Values from experiment

According to lab measurements, CsLu(SO4)2(H2O)4 (P21/c, at 435 nm, middle principal value) has a refractive index of 1.552.
According to lab measurements, Se (film, at 2000 nm) has a refractive index of 2.45.
In the laboratory, BaO (long-wavelength limit, n infinity) shows a refractive index of 1.883.
According to lab measurements, C (amorphous, film, at 600 nm, a-C, sputtered at 20 W) has a refractive index of 2.35.
According to lab measurements, ZnO (at 3800 nm, in the basal plane) has a refractive index of 1.8964.
In the laboratory, W (at 886 nm) shows a refractive index of 3.29.
According to lab measurements, MgSiO3 (at 589 nm, clinoenstatite, greatest principal value) has a refractive index of 1.658.
According to lab measurements, SiO2 (at 589 nm, low tridymite, mean of principal indices) has a refractive index of 1.471.